Experiment gives Na (371 K) a thermal conductivity of 135 W/(m K).
Experiments find that ReSi2 (298 K) has a thermal conductivity of 18.8 W/(m K).
Experiments find that Al2O3 (ceramic, purity above 99.5%, 1273 K) has a thermal conductivity of 9 W/(m K).
Experiment gives Ag0.997Mg0.003 (40 K) a thermal conductivity of 411.4 W/(m K).
Experiment gives SnTe (Fm-3m, halite, 300 K) a thermal conductivity of 9.1 W/(m K).
Experiments find that CsBi4Te6 (total, SbI3-doped p-type, along b) has a thermal conductivity of 1.48 W/(m K).
Experiments find that Nb (mean over 0-100 C, 273 to 373 K) has a thermal conductivity of 54.1 W/(m K).
Experiments find that H2O (ice, pure ice, literature best estimate, 273 K) has a thermal conductivity of 2.14 W/(m K).
Experiment gives YPO4 (373 K) a thermal conductivity of 7 W/(m K).
Experiments find that Ne (solid, 20 K) has a thermal conductivity of 0.37 W/(m K).
Experiments find that PbTe (p-type, 1.0 at.% Na, 573 K) has a thermal conductivity of 1.63 W/(m K).
Experiment gives BeO (ceramic, circuit-board substrate) a thermal conductivity of 250 W/(m K).
Experiments find that Os (77 K) has a thermal conductivity of 135 W/(m K).
Experiments find that Ti (commercial purity) has a thermal conductivity of 17.3 W/(m K).
Experiment gives BeO (ceramic, ceramic of density 2.80 g/cm3, 573 K) a thermal conductivity of 80 W/(m K).
Experiments find that VC (Fm-3m, rock salt) has a thermal conductivity of 24.8 W/(m K).
Experiment gives Rh (film, electrodeposited) a thermal conductivity of 150 W/(m K).
Experiments find that Yb0.1Co4Sb12 (2e+20 carriers per cm³, skutterudite, nominal composition, measured void occupancy 7.6%) has a thermal conductivity of 3.97 W/(m K).
Experiment gives C (pyrolytic carbon, pyrolytic carbon, high-temperature CVD, in the basal plane) a thermal conductivity of 375 W/(m K).
Experiment gives Sn20.5As22I8 (clathrate, 210 K) a thermal conductivity of 0.4 W/(m K).
Experiments find that Bi0.87Sb0.13 (film) has a thermal conductivity of 3.1 W/(m K).
Experiment gives Ni (solid at the melting point, 1728 K) a thermal conductivity of 70 W/(m K).
Experiments find that W (773 K) has a thermal conductivity of 121 W/(m K).
Experiment gives Fe3Al2Si3O12 (almandine garnet, average of literature measurements, mostly 20-35 C, 298 K) a thermal conductivity of 3.5 W/(m K).
Experiment gives Sn (373 K) a thermal conductivity of 59.54 W/(m K).
Experiments find that ThO2 (ceramic, approximate, 673 K) has a thermal conductivity of 5.8 W/(m K).
Experiments find that Si3N4 (ceramic, sintered, density 3.25 g/cm3, 293 K) has a thermal conductivity of 35 W/(m K).
Experiments find that C (monolayer, graphene, suspended, exfoliated, 44 um hole, in the basal plane, 660 K) has a thermal conductivity of 630 W/(m K).
Experiments find that TiN has a thermal conductivity of 19 W/(m K).
Experiment gives Ba0.4Sr0.6PbO3 (perovskite, 673 K) a thermal conductivity of 2 W/(m K).
Experiment gives GaP (300 K) a thermal conductivity of 110 W/(m K).
Experiments find that YCa4O(BO3)3 (along b, 373 K) has a thermal conductivity of 1.72 W/(m K).